Measured properties

Na3CrF6 (cryolite type) | measured | monoclinic angle β 90.39 °
Sn2P2S6 (monoclinic, second modification) | measured | monoclinic angle β 123.99 °